Laboratory data

Task: give the experimental result for PbS (Fm-3m, rock salt).
Answer: Young's modulus 70.2 GPa

Task: give the experimental result for CoCrFeMnNi (293 K).
Answer: Young's modulus 202 GPa